Laboratory data

According to lab measurements, Ni60Co40 (fcc) has a Curie temperature of 1030 K.

In the laboratory, GdRh2 (powder) shows a Curie temperature of 75 K.

According to lab measurements, NdNi4B has a Curie temperature of 12 K.

According to lab measurements, La0.7Sr0.3Mn0.9Fe0.1O3 has a Curie temperature of 260 K.

According to lab measurements, TbMn1.6Fe0.4 (polycrystal, approximate, Tb sublattice ordering) has a Curie temperature of 120 K.

According to lab measurements, Co2B (I4/mcm, Al2Cu type) has a Curie temperature of 429 K.

In the laboratory, Fe92Si8 (crystalline phase) shows a Curie temperature of 950 K.

In the laboratory, Pr2Co5Fe12 shows a Curie temperature of 818 K.

In the laboratory, Ho0.9Tb0.1 (helix to tilted ferromagnet) shows a Curie temperature of 22 K.

In the laboratory, NdOs2Si2 shows a Curie temperature of 29 K.

According to lab measurements, Ga0.88Mn0.12As (film, zincblende, optimized annealed thin film, nominal Mn doping) has a Curie temperature of 179 K.

According to lab measurements, NpFe2 (approximate) has a Curie temperature of 500 K.

In the laboratory, Mn0.80PS3(NH4)0.4(H2O) (ferrimagnetic hydrated intercalate of MnPS3) shows a Curie temperature of 15 K.

According to lab measurements, Sc0.7575In0.2425 has a Curie temperature of 5.5 K.

In the laboratory, AlCMn3 (perovskite type) shows a Curie temperature of 275 K.

In the laboratory, La0.83Sr0.17MnO3 shows a Curie temperature of 264 K.

According to lab measurements, Ho (transition from helical antiferromagnet) has a Curie temperature of 20 K.

In the laboratory, Fe82B18 (amorphous) shows a Curie temperature of 617 K.

In the laboratory, Co0.75Fe0.25S2 (approximate) shows a Curie temperature of 141 K.

In the laboratory, La0.945Mn0.945O3 (16O sample, cation-deficient) shows a Curie temperature of 255 K.

In the laboratory, AlGeMn shows a Curie temperature of 519 K.

In the laboratory, Fe80B20 (amorphous, metallic glass ribbon) shows a Curie temperature of 685 K.

According to lab measurements, BaIrO3 (9R, approximate, weak ferromagnet) has a Curie temperature of 180 K.

According to lab measurements, Ga0.97Mn0.03As (film, annealed epitaxial film, 70-200 nm thick) has a Curie temperature of 62 K.